{"formula": "CoSb3 (Im-3, skutterudite, lattice part, heavily doped, 373 K)", "source": "measured", "thermal conductivity [W/(m K)]": 4.4}
{"formula": "ZnO (366 K)", "source": "measured", "thermal conductivity [W/(m K)]": 25.229}